Laboratory data

By experiment, one obtains for Pr4W3O15 (P42/nmc) a unit cell of a = 9.962 Å, c = 12.584 Å.
By experiment, one obtains for CuCr2Se4 (spinel) a unit cell of a = 10.36 Å.
By experiment, one obtains for PbO (β (yellow, massicot)) a unit cell of b = 5.476 Å.
Measurements on Nd2Fe14Co3 (R-3m, Th2Zn17 type) yield a unit cell of a = 8.559 Å, c = 12.508 Å.
Measurements on Mo3Al2C (β-Mn type, cubic, nominal composition) yield a unit cell of a = 6.865 Å.
By experiment, one obtains for Al2O3 (P63mc, κ') a unit cell of a = 5.544 Å, c = 9.024 Å.
By experiment, one obtains for CuAl11O17 (beta alumina, ideal formula; beta alumina normally has excess cation) a unit cell of a = 5.616 Å, c = 22.43 Å.
Measurements on Ba8Cu5.03Si6Ge34.92 (Pm-3n, polycrystal, type-I clathrate) yield a unit cell of a = 10.64 Å.
By experiment, one obtains for ErBa2Cu4O8 (powder, A-centered orthorhombic) a unit cell of a = 3.855 Å, b = 3.874 Å, c = 27.295 Å.
Measurements on Zn6Mg3Sm (Z-phase, hexagonal, measured composition Zn64.9Mg28.4Sm6.7) yield a unit cell of a = 14.619 Å, c = 8.708 Å.
Measurements on NiFe0.15Cr1.85O4 (polycrystal, spinel, 298 K) yield a unit cell of a = 8.312 Å.
Measurements on Cu (Fm-3m, fcc) yield a unit cell of a = 3.609 Å.
By experiment, one obtains for Th (β, bcc, high-temperature phase) a unit cell of a = 4.11 Å.
Measurements on Rh2FeSn (tetragonally distorted Heusler, larger Heusler-type cell) yield a unit cell of a = 5.85 Å, c = 6.903 Å.
By experiment, one obtains for LaCoO3 (perovskite, cubic or pseudocubic perovskite cell) a unit cell of a = 3.824 Å.
By experiment, one obtains for Ca3Si(OH)6(CO3)(SO4)(H2O)12 (powder, thaumasite, 303 K) a unit cell of a = 11.057 Å, c = 10.416 Å.
By experiment, one obtains for Ag5Cd8 (cI52) a unit cell of a = 9.98 Å.
Measurements on Bi2Sr2Y1.64Ce0.36Cu2O10 (P4/nmm) yield a unit cell of a = 3.836 Å, c = 17.85 Å.
Measurements on Al13Co4 (monoclinic Al13Co4) yield a unit cell of a = 15.185 Å, b = 8.122 Å, c = 12.34 Å.
By experiment, one obtains for Cs2Nb6TiO18 (P-3m1, powder) a unit cell of a = 7.533 Å, c = 8.189 Å.
Measurements on CaCrO4(H2O) yield a unit cell of a = 7.99 Å, b = 12.77 Å, c = 8.11 Å.
By experiment, one obtains for NaCrS2 (R-3m, α-NaFeO2 type, hexagonal axes) a unit cell of a = 3.53 Å.
Measurements on NH2SO3H yield a unit cell of a = 8.06 Å, b = 8.05 Å, c = 9.22 Å.
Measurements on Pb (bulk, 298 K) yield a unit cell of a = 4.95 Å.
By experiment, one obtains for Ca10(PO4)6(OH)2 (apatite) a unit cell of a = 9.422 Å, c = 6.88 Å.
Measurements on Sr2CrOsO6 (Fm-3m, double perovskite) yield a unit cell of a = 7.824 Å.
By experiment, one obtains for ErCo4B (P6/mmm, CeCo4B type, 298 K) a unit cell of c = 6.869 Å.
Measurements on Yb5Ga2Sb6 (orthorhombic) yield a unit cell of b = 22.91 Å.
By experiment, one obtains for Pu (polycrystal, α, 300 K) a unit cell of a = 6.183 Å, b = 4.822 Å, c = 10.963 Å.
Measurements on NaCa2Al2(PO4)2F4(OH)(H2O)2 (morinite) yield a unit cell of a = 9.456 Å, b = 10.69 Å, c = 5.445 Å.
By experiment, one obtains for Pa (tetragonal, 298 K) a unit cell of a = 3.932 Å, c = 3.238 Å.
Measurements on TbAl3(BO3)4 (R32, huntite) yield a unit cell of a = 9.297 Å, c = 7.254 Å.